[lab-measured] TlBa2CaCu2O7 (P4/mmm, Tl1212): unit cell = a = 3.847 Å, c = 12.721 Å
[lab-measured] CaNaAlSi2O7 (P-421m, melilite structure): unit cell = a = 7.63 Å, c = 5.05 Å